Measured properties

compound	thermal conductivity (measured) [W/(cm K)]
W (3400 K)	0.9